Reported measurements

compound, source, resistivity [μΩ cm]
"Po (alpha, 273 K)", measured, 42
"Gd (polycrystal, 298 K)", measured, 127
"Ti0.99O0.01 (α, O in solid solution, 298 K)", measured, 55
"Mg (99.8% Mg, 298 K)", measured, 4.5
"Sn (β, 273 K)", measured, 11
"Mg (in the basal plane, 298 K)", measured, 4.18
Ce, measured, 83.3
"Be (total resistivity, 99.9+% pure, in the basal plane, 1200 K)", measured, 31.5
Cu0.9535Zn0.0465 (solid solution), measured, 2.99
W (1000 K), measured, 25.7
"Bi (trigonal, in the basal plane, 273 K)", measured, 100
Ca (fcc), measured, 3.7
Ba (273.2 K), measured, 30.2
"Co (ideal, residual resistivity subtracted, 273 K)", measured, 5.15
"Sb (ideal, residual resistivity subtracted, 250 K)", measured, 34
"Cu (electrolytic copper, annealed, 78 K)", measured, 0.3
Au (printed as conductivity), measured, 2.21
Fe3.8Co64.2V2B22Si8 (amorphous), measured, 120
"Au (Fm-3m, fcc, 273 K)", measured, 2.032
Pt (electrical conductivity), measured, 10.9
"Ta2C (P63/mmc, Fe2N type)", measured, 80
"Na (Im-3m, bcc, 295 K)", measured, 4.84
"TiC (Fm-3m, NaCl type)", measured, 59.5
Ag (298 K), measured, 1.54
W2C (298 K), measured, 75.758
"Mg (P63/mmc, hcp, printed as conductivity, 293 K)", measured, 4.47
"Tm (P63/mmc, hcp)", measured, 70
"Co (α, 273 K)", measured, 5.06
W (conductivity), measured, 5.49
W, measured, 5.41
"SN (polythiazyl (SN)x, along perpendicular to b, 300 K)", measured, 25000
Ni50Fe50, measured, 40